compound	Curie temperature (lab-measured) [K]
Mn0.74Fe0.26NiGe0.7Si0.3 (first-order magnetostructural transition, Ni2In-type paramagnetic to TiNiSi-type ferromagnetic)	333
Ni2MnGa (Fm-3m, L2_1)	374
Cu2MnIn (Fm-3m, L2_1 Heusler)	500
GdPd (Cmcm, polycrystal, CrB type)	40
Ga0.926Mn0.074As (F-43m, film, 2.6e+20 carriers per cm³, zincblende, p-type, ferromagnetic behaviour observed below this temperature)	60
Cu0.8Zn0.2Fe2O4	525
La0.6Eu0.1Ba0.3MnO3 (polycrystal)	270
Mn5Ge3 (film)	296
Fe70Mn10B20 (amorphous)	438
Nd2Fe17C2.5 (R-3m, Th2Zn17 type, C content approximate)	659
CrO2	380
Mn3CuN	149
Sn0.95Co0.05O2 (film, dilute doped oxide, ferromagnetism possibly from impurity phases)	650
Tb5Si2Ge2 (monoclinic (M))	110
La0.667Sr0.333MnO3 (perovskite, bulk)	370
MnSi	29
Ni (crystalline)	627
CrSBr (monolayer)	146
NdCuAl (Fe2P type)	25
Fe0.7Al0.3 (Fm-3m, D03, approximate value, ordered alloy)	500
Gd2Fe17 (R-3m, polycrystal, Th2Zn17 type)	460
Fe2N0.78 (hcp)	398
NdFe4As12 (Im-3, filled skutterudite)	15
Eu0.996La0.004O	132